Reported measurements

According to lab measurements, Na (Im-3m, bcc, given as specific gravity, 273 K) has a density of 0.97 g/cm³.
In the laboratory, Sm (P63/mmc, β (hcp), 723 K) shows a density of 7.4 g/cm³.